Laboratory data

## KCl (extrinsic, low-temperature region, for K, 523 to 723 K)
Measured results
activation energy of ionic conduction: 96 kJ/mol

## La9.83Si4.5Al1.5O26 (P-3, ceramic, apatite, 96.7% dense, for O)
Measured results
activation energy of ionic conduction: 60 kJ/mol

## (ZrO2)0.92(Y2O3)0.08 (ceramic, cubic, for O)
Measured results
activation energy of ionic conduction: 70 kJ/mol

## Li10.35Si1.35P1.65S12 (LGPS type, for Li)
Measured results
activation energy of ionic conduction: 26 kJ/mol

## Na4.2Y0.6Ge0.3Si2.7O9 (ceramic, Na5YSi4O12 type, grain part, glass-ceramic crystallized 1000 C 24 h, for Na)
Measured results
activation energy of ionic conduction: 20.6 kJ/mol

## Li1.16(OH1.84)Cl (on heating, for Li)
Measured results
activation energy of ionic conduction: 59.4 kJ/mol

## LaSrLiH2O2 (I4/mmm, ceramic, total conductivity (bulk + grain boundary), ambient-pressure synthesis, partial H/O mixing on axial anion site, for H)
Measured results
activation energy of ionic conduction: 80.7 kJ/mol

## NaI (extrinsic, for Na)
Measured results
activation energy of ionic conduction: 59 kJ/mol

## Na4.2Y0.6Ge0.3Si2.7O9 (ceramic, Na5YSi4O12 type, grain part, glass-ceramic crystallized 900 C 5 h, for Na)
Measured results
activation energy of ionic conduction: 17.3 kJ/mol

## Li6PS5Cl (amorphous, ball-milled, liquid-phase route, for Li)
Measured results
activation energy of ionic conduction: 33 kJ/mol

## LiCl (intrinsic, high-temperature region, for Li, 673 to 823 K)
Measured results
activation energy of ionic conduction: 137 kJ/mol